- Te (at 14000 nm, least principal value): refractive index (experimental) 4.79
- Be3SiO4(OH)2(H2O) (at 589 nm, beryllite, middle principal value): refractive index (experimental) 1.553
- MgF2 (P42/mnm, at 213.86 nm, sellaite, in the basal plane, 292.65 K): refractive index (experimental) 1.4157
- Pb5(PO4)3Cl (at 589 nm, pyromorphite, mean index): refractive index (experimental) 2.06
- TiO2 (I41/amd, film, at 400 nm, anatase, epitaxial film): refractive index (experimental) 2.89
- CuSO4(H2O)5 (P-1, at 589 nm, chalcanthite, middle principal value): refractive index (experimental) 1.537
- SiC (α): refractive index (experimental) 2.65
- ZnS (P63mc, at 1000 nm, wurtzite, in the basal plane): refractive index (experimental) 2.303
- AgGaS2 (I-42d, at 490 nm, along c): refractive index (experimental) 2.7287
- Fe6(OH)5(H2O)6(PO4)4 (C2/c, at 589 nm, beraunite, greatest principal value): refractive index (experimental) 1.815
- SiO2 (powder, filler pigment): refractive index (experimental) 1.54
- La2OSiO4 (at 589 nm, middle principal value): refractive index (experimental) 1.855
- LiF (at 194 nm): refractive index (experimental) 1.4428
- KAlSi3O8 (P-1, at 589 nm, microcline, natural, Pontiskalk, greatest principal value): refractive index (experimental) 1.5243
- FeAl2(PO4)2(OH)2 (at 589 nm, scorzalite, greatest principal value): refractive index (experimental) 1.68
- LiNb0.08Ta0.92O3 (at 632.8 nm, in the basal plane, 293 K): refractive index (experimental) 2.1888